Q: What unit cell has been measured for SmAgS2 (monoclinically distorted YbAgS2 type)?
A: a = 7.78 Å, b = 7.78 Å, c = 12.32 Å.

Q: What unit cell has been measured for Cd(OH)2 (P-3m1, C6)?
A: a = 3.495 Å, c = 4.711 Å.

Q: What unit cell has been measured for K2S2O8?
A: a = 5.1 Å.

Q: What unit cell has been measured for CsCrF4 (P-62m, powder, 298 K)?
A: a = 9.619 Å, c = 3.847 Å.

Task: give the experimental result for KAlSi3O8 (microcline, triclinic, C-1 setting).
Answer: unit cell a = 8.56 Å, b = 12.964 Å, c = 7.215 Å

Task: give the experimental result for FeS (P4/nmm, mackinawite).
Answer: unit cell a = 3.68 Å

Q: What unit cell has been measured for SrThO3 (perovskite)?
A: a = 4.42 Å.

Q: What unit cell has been measured for NH4Br (P4/nmm, γ)?
A: c = 4.043 Å.

Task: give the experimental result for Lu2Fe17C2.5 (P63/mmc, Th2Ni17 type, C content approximate, 298 K).
Answer: unit cell a = 8.57 Å, c = 8.42 Å

Task: give the experimental result for Dy0.6Ho0.4Al2.
Answer: unit cell a = 7.82 Å

Q: What unit cell has been measured for KGd(WO4)2 (monoclinic)?
A: a = 8.098 Å, b = 10.417 Å, c = 7.583 Å.

Task: give the experimental result for Li3P7 (crystalline, oP40, 293 K).
Answer: unit cell a = 9.75 Å, b = 10.532 Å, c = 7.596 Å

Q: What unit cell has been measured for Pb10Si3Se3O24F2 (P63/m, powder, apatite)?
A: a = 10.15 Å, c = 7.48 Å.

Task: give the experimental result for AuZn (Pm-3m, β, CsCl type).
Answer: unit cell a = 3.148 Å

Task: give the experimental result for ZnTa2O6 (niobite (columbite) type).
Answer: unit cell a = 14.08 Å, b = 5.68 Å, c = 5.06 Å

Q: What unit cell has been measured for MgO?
A: a = 4.195 Å.

Q: What unit cell has been measured for Hf3N4 (I-43d, Th3P4 type)?
A: a = 6.701 Å.

Q: What unit cell has been measured for Mg2Tl (P-62m, powder, Fe2P type)?
A: a = 8.083 Å, c = 3.68 Å.

Task: give the experimental result for SnS (film, herzenbergite, in mixed-phase film with rock-salt SnS, overall Sn/S 1.31, Pbnm setting).
Answer: unit cell a = 4.355 Å, b = 11.232 Å, c = 3.985 Å

Q: What unit cell has been measured for Fe0.5Al0.5 (powder, bcc, disordered, mechanically alloyed 72 h, 14 nm grains, 298 K)?
A: a = 2.891 Å.

Task: give the experimental result for Ca12Al14O33 (I-43d, mayenite).
Answer: unit cell a = 12.024 Å

Q: What unit cell has been measured for KHCO3 (kalicinite)?
A: a = 15.154 Å, b = 5.619 Å.

Task: give the experimental result for (PbO)3(H2O) (tetragonal).
Answer: unit cell a = 8.06 Å, c = 9.44 Å

Q: What unit cell has been measured for Tl2CrF5(H2O) (J1_1 (K2PtCl6 type))?
A: a = 8.43 Å.

Task: give the experimental result for (Cu0.75Mo0.25)Sr2(Ce0.75Y0.25)4Cu2O13 (I4/mmm, O13+delta).
Answer: unit cell a = 3.828 Å

Task: give the experimental result for Mn (γ, face-centered tetragonal, face-centered tetragonal cell).
Answer: unit cell a = 3.77 Å, c = 3.53 Å

Task: give the experimental result for Ag2Te (fluorite type, cation positions deviate slightly from fluorite).
Answer: unit cell a = 6.57 Å

Task: give the experimental result for KFeCrF6 (tetragonal tungsten bronze type).
Answer: unit cell a = 12.455 Å, c = 3.9 Å

Q: What unit cell has been measured for Er4Zr3O12 (R-3)?
A: a = 9.7 Å, c = 9.08 Å.

Q: What unit cell has been measured for Zn0.99Ni0.01O (P63mc, powder, wurtzite, calcined at 1100 C)?
A: c = 5.211 Å.

Q: What unit cell has been measured for Na0.10Mg2.98Fe1.02Al0.23Cr0.03Si3.78O12 (Ia-3d, garnet (majorite), natural, from meteorite)?
A: a = 11.524 Å.

Q: What unit cell has been measured for InSb (298 K)?
A: a = 6.49 Å.